{"formula": "Al2O3 (at 100 MHz)", "source": "lab-measured", "static permittivity": 8.8}
{"formula": "Pb(Zn0.3333Nb0.6667)0.955Ti0.045O3 (along [001] poling axis, constant stress, multidomain, along [001], 298 K)", "source": "lab-measured", "static permittivity": 5200}
{"formula": "Si3N4 (amorphous, film, vapor-phase or sputtered film)", "source": "lab-measured", "static permittivity": 6.5}
{"formula": "GeO2 (film, wet anodic oxide on Ge)", "source": "lab-measured", "static permittivity": 6.4}